Experiment gives Al(PO3)3 a density of 2.779 g/cm³. Experiment gives CsNO3 a density of 3.687 g/cm³.